Ru7B3 has no band gap: it is a metal.

For LiB3O5, the band gap is 7.78 eV.